Reported measurements

Experiment gives La0.5Ca0.5Zn0.25Ti0.75O3 (ceramic, microwave frequency) a static permittivity of 50.
Experiments find that Pb0.6Ca0.4(Ni0.3333Nb0.6667)O3 (ceramic, at 3.2 GHz) has a static permittivity of 94.
Experiment gives Sr2AlTaO6 a static permittivity of 12.
Experiments find that BaTiO3 (tetragonal 4mm, unclamped (constant stress), along c) has a static permittivity of 168.
Experiments find that BaTiO3 (tetragonal 4mm, clamped, in the basal plane) has a static permittivity of 2300.
Experiment gives LiNbO3 (R3c, unclamped, near-stoichiometric, along c) a static permittivity of 42.
Experiment gives BaTiO3 (tetragonal, [111]-poled multidomain, 50 um domains, constant stress, along [111], 298 K) a static permittivity of 2117.
Experiment gives K2CO3 (at about 25 MHz) a static permittivity of 5.62.
Experiment gives BaTiO3 (ceramic, poled, free (constant stress), along c, 298 K) a static permittivity of 1700.
Experiments find that Si3N4 (amorphous, film, at 1 MHz, deposited at 50-400 C, contains hydrogen (N-H 8-10%)) has a static permittivity of 7.1.
Experiment gives BaTiTe3O9 (ceramic, microwave frequency, single-phase ceramic sintered at 625-700 C) a static permittivity of 29.
Experiments find that BaTiO3 (ceramic, undoped, alkoxy-derived, sintered at high temperature, 298 K) has a static permittivity of 5000.
Experiments find that LiNbO3 (clamped, constant strain, along c) has a static permittivity of 23.7.
Experiments find that TiO2 (at 1 MHz, along c, 298 K) has a static permittivity of 173.
Experiments find that SiO2 (amorphous, fused silica, 10^2-10^10 Hz, 300 K) has a static permittivity of 3.78.
Experiment gives CdSe (clamped, at 10 kHz, along c, 298 K) a static permittivity of 10.2.
Experiment gives SiO2 (quartz, one of three listed values) a static permittivity of 4.41.
Experiments find that Y2BaCuO5 (ceramic, microwave frequency, cold isostatically pressed) has a static permittivity of 8.3.
Experiment gives PbTi0.48Zr0.52O3 (ceramic, poled ceramic, along poling axis (eps33)) a static permittivity of 730.
Experiments find that BaTiO3 (ceramic, poled ceramic, type B) has a static permittivity of 1200.
Experiments find that Ba3Zn0.6Co0.4Nb2O9 (ceramic, at 2 GHz) has a static permittivity of 35.5.
Experiment gives BaB2O4 (low frequency, in the basal plane) a static permittivity of 6.7.
Experiments find that S (amorphous, at 75 cm wavelength (400 MHz)) has a static permittivity of 3.8.
Experiments find that Sc2O3 has a static permittivity of 14.5.
Experiment gives BaCO3 (witherite, at about 100 MHz, along a) a static permittivity of 7.8.
Experiments find that Al2O3 (R-3c, corundum, possibly at 500 C) has a static permittivity of 9.8.
Experiments find that TiO2 (P42/mnm, rutile, approximate, microwave substrate) has a static permittivity of 100.
Experiment gives Ba(Zn0.3333Ta0.6667)O3 (ceramic, perovskite, microwave frequency) a static permittivity of 30.
Experiment gives SrHfO3 a static permittivity of 28.
Experiment gives Mg2Al4Si5O18 (cordierite, at 1 MHz, 298 K) a static permittivity of 5.
Experiment gives ZnO (hexagonal, in the basal plane) a static permittivity of 8.3.
Experiment gives Bi0.5Pb0.5Sm0.05Fe0.45Ti0.5O3 (ceramic, tetragonal perovskite, at 100 kHz, 298 K) a static permittivity of 456.57.